Reported measurements

- Nb2O5 (298 K): heat capacity (experimental) 136 J/(mol K)